Values from experiment

formula, source, vacancy formation energy [eV]
"W (bcc, for W)", measured, 3.9